Measured properties

Bi (given as specific gravity) by measurement -> density 9.7 g/cm³
Cu3B7O13I (F-43c, cubic boracite, X-ray density) by measurement -> density 4.6 g/cm³